EuB6 (363 K) | measured | thermal conductivity 19.26 W/(m K)
BeAl2O4 (undoped) | measured | thermal conductivity 23 W/(m K)
Zn (P63/mmc, polycrystal, hcp, 400 K) | measured | thermal conductivity 116 W/(m K)
Eu0.1Co4Sb12 (4.9e+20 carriers per cm³, skutterudite, nominal composition, measured void occupancy 7.9%) | measured | thermal conductivity 4.44 W/(m K)
TiFe0.15Co0.85Sb (half-Heusler, p-type, 850 K) | measured | thermal conductivity 4.4 W/(m K)
La2Zr2O7 (ceramic, pyrochlore, approximate value, 1073 K) | measured | thermal conductivity 1.54 W/(m K)
KCr(SO4)2(H2O)12 (chrome alum, at either 0 C or 20 C, 273 to 293 K) | measured | thermal conductivity 1.88 W/(m K)
TaC (ceramic, cubic, 400 K) | measured | thermal conductivity 32 W/(m K)
Co (298 K) | measured | thermal conductivity 100.4 W/(m K)
AlN (ceramic, sintered substrate, Al-vacancy defect concentration about 1e-7) | measured | thermal conductivity 210 W/(m K)
C (graphite, pyrolytic, in the basal plane, 600 K) | measured | thermal conductivity 891 W/(m K)
B (near room temperature) | measured | thermal conductivity 27 W/(m K)